{"formula": "Ge (for Au)", "source": "lab-measured", "activation energy of diffusion [eV]": 2.5}